Laboratory data

| formula | unit cell, measured |
|---|---|
| Ca2B2O5 | a = 11.497 Å, b = 5.157 Å, c = 7.2 Å |
| BaAl2(CO3)2(OH)4(H2O)3 (hydrodresserite, triclinic cell) | a = 9.79 Å, b = 10.42 Å, c = 5.62 Å |
| Pb4.5Na0.5(PO4)2.5(SiO4)0.5 (apatite) | a = 9.76 Å, c = 7.25 Å |
| VO2 (M1, 298 K) | a = 5.751 Å, b = 4.526 Å, c = 5.382 Å |